## Si (atomization enthalpy at 298 K, 298 K)
Measured results
cohesive energy: 456 kJ/mol

## Cr (heat of atomization at 298 K, 298 K)
Measured results
cohesive energy: 397 kJ/mol

## V (enthalpy of atomization at 298.15 K, 298.15 K)
Measured results
cohesive energy: 514.2 kJ/mol

## Sr (Fm-3m, fcc, heat of atomization at 298 K, 298 K)
Measured results
cohesive energy: 164 kJ/mol

## W (enthalpy of atomisation at 298 K, from standard state, 298 K)
Measured results
cohesive energy: 849.8 kJ/mol

## Mn (heat of atomization at 25 C, 298 K)
Measured results
cohesive energy: 285 kJ/mol

## Ag (298 K)
Measured results
cohesive energy: 284.55 kJ/mol

## Cd (sublimation enthalpy at 25 C, 298 K)
Measured results
cohesive energy: 113 kJ/mol

## Au (heat of sublimation at 25 C, 298 K)
Measured results
cohesive energy: 378.9 kJ/mol

## Sn (enthalpy of atomisation at 298 K, not 0 K, 298 K)
Measured results
cohesive energy: 302.1 kJ/mol

## C (atomisation enthalpy at 298 K, 298 K)
Measured results
cohesive energy: 716.68 kJ/mol

## Rh (enthalpy of atomization from standard state, 298 K)
Measured results
cohesive energy: 556 kJ/mol

## Dy (standard enthalpy of atomisation)
Measured results
cohesive energy: 297 kJ/mol

## Ti (enthalpy of atomization to monatomic gas at 298 K, 298 K)
Measured results
cohesive energy: 468.6 kJ/mol

## Sn (sublimation enthalpy to atoms)
Measured results
cohesive energy: 301.2 kJ/mol

## K (sublimation enthalpy to atoms)
Measured results
cohesive energy: 90 kJ/mol

## Th (standard enthalpy of atomisation)
Measured results
cohesive energy: 598.3 kJ/mol

## Ga (enthalpy of atomization at 25 °C, 298 K)
Measured results
cohesive energy: 272 kJ/mol

## Ca (enthalpy of atomisation at 298.15 K, 298 K)
Measured results
cohesive energy: 178.2 kJ/mol

## Y (heat of sublimation at 298 K, 298 K)
Measured results
cohesive energy: 424.7 kJ/mol

## Os (hcp, enthalpy of atomisation at 298 K, 298 K)
Measured results
cohesive energy: 790 kJ/mol

## K (standard enthalpy of atomisation, 298 K)
Measured results
cohesive energy: 89.1 kJ/mol

## Ni (standard enthalpy of atomization at 298 K, 298 K)
Measured results
cohesive energy: 431 kJ/mol

## Mn (enthalpy of atomization)
Measured results
cohesive energy: 279 kJ/mol

## Ti (hcp, heat of atomization at 298 K, 298 K)
Measured results
cohesive energy: 470 kJ/mol

## Ba (standard sublimation enthalpy)
Measured results
cohesive energy: 176 kJ/mol

## Mo (atomization enthalpy at 0 K, 0 K)
Measured results
cohesive energy: 656 kJ/mol

## Ag (atomization enthalpy at 25 C, 298 K)
Measured results
cohesive energy: 284.9 kJ/mol

## Sn (standard atomisation enthalpy at 298 K, 298 K)
Measured results
cohesive energy: 302 kJ/mol

## Pb (atomisation enthalpy at 25 C, 298 K)
Measured results
cohesive energy: 195.2 kJ/mol

## Zn (enthalpy of formation of monatomic gas at 298 K, 298 K)
Measured results
cohesive energy: 130.5 kJ/mol

## Ne (solid, 0 K)
Measured results
cohesive energy: 1.887 kJ/mol